Laboratory data

Task: give the experimental result for Re2Te5 (298 K).
Answer: standard entropy 60 cal/(mol K)

Task: give the experimental result for Li4SiO4 (298 K).
Answer: standard entropy 30 cal/(mol K)

Task: give the experimental result for CdI2 (CdI2 type, 298 K).
Answer: standard entropy 38 cal/(mol K)

Task: give the experimental result for TlIO3 (298 K).
Answer: standard entropy 42 cal/(mol K)

Task: give the experimental result for TaC (298 K).
Answer: standard entropy 10 cal/(mol K)

Task: give the experimental result for ZrO2 (298 K).
Answer: standard entropy 12 cal/(mol K)

Task: give the experimental result for TiH1.718 (298.15 K).
Answer: standard entropy 7.2 cal/(mol K)

Task: give the experimental result for Pr (298.15 K).
Answer: standard entropy 18 cal/(mol K)

Task: give the experimental result for BiBr3 (298 K).
Answer: standard entropy 43 cal/(mol K)